Laboratory data

composition	refractive index (measured)
YAlO3 (Pnma, undoped, greatest principal value, 300 K)	1.952
FeO(OH) (at 589 nm, goethite, least principal value)	2.274
Mg3La2(NO3)12(H2O)24 (at 589 nm, in the basal plane)	1.522
CdTe (at 2000 nm, 83.9 K)	2.6962
Ca3Mn4(OH)6(H2O)3(PO4)4 (C2/c, at 589 nm, robertsite, greatest principal value)	1.82
ZnSe (at 8000 nm, 298 K)	2.4173
KTa0.35Nb0.65O3 (at 633 nm, cubic)	2.29
(UO2)Si7O15 (at 589 nm, uranosilite, greatest principal value)	1.584
P (at 589 nm, tetragonal, along c)	3.15
AlO(OH) (at 589 nm, diaspore, single listed index)	1.72
Mn2SiO4 (at 589 nm, tephroite, greatest principal value)	1.82
BaFe8(AsO4)6(OH)8(H2O)14 (at 589 nm, barium pharmacosiderite, tetragonal, greatest principal value)	1.728
Zr(SO4)2(H2O)4 (Fddd, at 589.3 nm, orthorhombic, middle principal value)	1.655
BaSO4 (Pnma, at 431 nm, baryte, least principal value, 291 K)	1.6481
Y3Al5O12 (Tm3+ doped, in 1870-2060 nm laser band)	1.83
SrZnF4 (at 589 nm, mean index of uniaxial crystal)	1.455
TiO2 (film, at 640 nm, 280 nm thick, substrate at 175 C)	2.31
K2MoOS3(KCl) (at 1320 nm, along a, 298 K)	1.815
CaCO3 (Pnma, at 587.57 nm, aragonite, middle principal value, 493 K)	1.6758
K0.95Li0.05Ta0.48Nb0.52O3 (at 633 nm, tetragonal, along c, 298 K)	2.2271
Se (trigonal, zero-frequency limit, electronic part only, in the basal plane, 298 K)	2.64
SiO2 (at 589 nm, tridymite, orthorhombic, natural, least principal value)	1.477
Na22K(SO4)9(CO3)2Cl (at 589 nm, hanksite, along c, 298 K)	1.461
HCrO2 (at 589 nm, middle principal value)	2.155
Sr4KLiNb10O30 (at 633 nm, tetragonal, along c)	2.27
ZnS (at 1400 nm, uniaxial crystal, along c)	2.288
YF3 (at 589 nm, middle principal value)	1.55
Cr (film, at 500 nm, 900 A thick film)	3.23
HfSi2 (film, at 1549.8 nm, polycrystalline film)	4.045
NaCaB5O6(OH)6(H2O)5 (P-1, at 589 nm, ulexite, greatest principal value)	1.526
Pb3Si3O9 (at 589 nm, alamosite, middle principal value)	1.961
Si (in the infrared)	3.433